Reported measurements

[experimental] BiSe (P-3m1, nevskite, from X-ray cell): density = 8.3 g/cm³
[experimental] Nd2(SO4)3 (sample not very pure, 296 K): density = 4 g/cm³
[experimental] Zn4(Si2O7)(OH)2(H2O) (Imm2, hemimorphite): density = 3.5 g/cm³
[experimental] P (complex cubic, 293 K): density = 1.8 g/cm³
[experimental] K2Ca(SO4)2(H2O) (syngenite): density = 2.6 g/cm³
[experimental] AsS (P21/c, realgar, calculated from X-ray cell): density = 3.6 g/cm³
[experimental] CuCo2S4 (Fd-3m, carrollite, calculated from X-ray cell): density = 4.8 g/cm³
[experimental] Sm2O2SO4 (directly measured density, not X-ray): density = 6.5 g/cm³
[experimental] Fe2SiO4 (Pnma, fayalite (olivine)): density = 4.4 g/cm³
[experimental] (UO2)Mo2O7(H2O)3 (iriginite): density = 4 g/cm³
[experimental] Br (solid, solid at melting point): density = 3.9 g/cm³
[experimental] CoSi (cubic): density = 6.5 g/cm³
[experimental] CuPbTeO5 (triclinic, calculated from X-ray cell): density = 7.5 g/cm³
[experimental] Ba2DySbO6 (Fm-3m, cubic): density = 7.3 g/cm³
[experimental] MgS2O6(H2O)6: density = 1.7 g/cm³
[experimental] Bi6Te2O13 (pingguite, calculated from cell): density = 8.6 g/cm³